In the laboratory, Au (self-diffusion, 198Au tracer, for Au, 873 to 1223 K) shows an activation energy of diffusion of 39.4 kcal/mol.
In the laboratory, Au0.9Ni0.1 (63Ni tracer, for Ni, 1153 to 1213 K) shows an activation energy of diffusion of 47.6 kcal/mol.
In the laboratory, Ag (for Ag) shows an activation energy of diffusion of 45.95 kcal/mol.
According to lab measurements, Fe (polycrystal, α, paramagnetic, for Co, 1103 to 1161 K) has an activation energy of diffusion of 62.3 kcal/mol.
According to lab measurements, Zr (P63/mmc, α, for H) has an activation energy of diffusion of 11.4 kcal/mol.
According to lab measurements, LaH2.85 (approximate value, for H) has an activation energy of diffusion of 3 kcal/mol.
According to lab measurements, Au (polycrystal, for Ag, 1046 to 1312 K) has an activation energy of diffusion of 40.4 kcal/mol.
In the laboratory, Be (polycrystal, for Be, 923 to 1473 K) shows an activation energy of diffusion of 38.4 kcal/mol.
In the laboratory, KAlSi2O6 (leucite, anhydrous, gas-solid exchange, for O, 1273 to 1573 K) shows an activation energy of diffusion of 14 kcal/mol.
In the laboratory, KAlSi3O8 (adularia, Or98 composition, for O) shows an activation energy of diffusion of 25.6 kcal/mol.
According to lab measurements, Zr0.9946Sn0.0054 (for Sn, 1273 to 1523 K) has an activation energy of diffusion of 43 kcal/mol.
In the laboratory, Cd (for Ag, along c, 473 to 583 K) shows an activation energy of diffusion of 24.64 kcal/mol.
In the laboratory, W (polycrystal, for Mo, 2373 to 2673 K) shows an activation energy of diffusion of 110 kcal/mol.
In the laboratory, KAlSi3O8 (sanidine, one of two samples, for Ar) shows an activation energy of diffusion of 41 kcal/mol.
According to lab measurements, Ag0.7Zn0.3 (for Ag) has an activation energy of diffusion of 35.99 kcal/mol.
According to lab measurements, SiO2 (quartz, for Na, along c, 873 to 1073 K) has an activation energy of diffusion of 11.5 kcal/mol.
According to lab measurements, Ti0.95V0.05 (polycrystal, for U, 1173 to 1673 K) has an activation energy of diffusion of 41.2 kcal/mol.
In the laboratory, Ag (for Ni, 1022 to 1223 K) shows an activation energy of diffusion of 54.8 kcal/mol.
According to lab measurements, U (Im-3m, γ, for Cr, 1053 to 1353 K) has an activation energy of diffusion of 24.5 kcal/mol.
According to lab measurements, Cu (for Ni) has an activation energy of diffusion of 56.8 kcal/mol.
According to lab measurements, Al (chemical diffusion, 0.022 at% Be, for Be, 773 to 908 K) has an activation energy of diffusion of 40.3 kcal/mol.
In the laboratory, Al0.2184Ni0.7303Ti0.0513 (for Ni, 1173 to 1573 K) shows an activation energy of diffusion of 63.74 kcal/mol.
In the laboratory, Fe (polycrystal, γ, for Cr, 1223 to 1673 K) shows an activation energy of diffusion of 69.7 kcal/mol.
In the laboratory, Ag0.874In0.126 (for Ag, 846 to 1068 K) shows an activation energy of diffusion of 37.4 kcal/mol.
In the laboratory, Ta (polycrystal, for Mo, 2023 to 2493 K) shows an activation energy of diffusion of 81 kcal/mol.
In the laboratory, Li (polycrystal, for In, 353 to 448 K) shows an activation energy of diffusion of 15.87 kcal/mol.
In the laboratory, Ta (for O, 973 to 1673 K) shows an activation energy of diffusion of 26.7 kcal/mol.
According to lab measurements, Nb (intrinsic diffusion coefficient, for V, 1677 to 2023 K) has an activation energy of diffusion of 96.8 kcal/mol.
In the laboratory, Ta (for O, 323 to 2273 K) shows an activation energy of diffusion of 27.3 kcal/mol.
According to lab measurements, Al0.92Zn0.08 (polycrystal, for Al, 603 to 733 K) has an activation energy of diffusion of 29.3 kcal/mol.
According to lab measurements, SiO2 (amorphous, glass, for H2) has an activation energy of diffusion of 10 kcal/mol.
According to lab measurements, Cu0.606Ni0.186Zn0.208 (polycrystal, for Zn, 1021 to 1213 K) has an activation energy of diffusion of 44.7 kcal/mol.